In the laboratory, Zn (hexagonal, adiabatic, 670 K) shows an elastic constant C12 of 40.8 GPa.

According to lab measurements, FeGe2 (tetragonal, 293 K) has an elastic constant C12 of 67 GPa.

According to lab measurements, NH4Ga(SO4)2(H2O)12 (alum) has an elastic constant C12 of 10.29 GPa.

In the laboratory, La2CuO4 (298 K) shows an elastic constant C12 of 90.4 GPa.

According to lab measurements, KNbO3 (Pm-3m, cubic, high-temperature cubic phase) has an elastic constant C12 of 80 GPa.

In the laboratory, LiF (Fm-3m, rock salt) shows an elastic constant C12 of 43.36 GPa.

In the laboratory, BaTiO3 (ceramic, poled ceramic, 3 along poling axis) shows an elastic constant C12 of 66 GPa.

According to lab measurements, Si3N4 (298 K) has an elastic constant C12 of 195 GPa.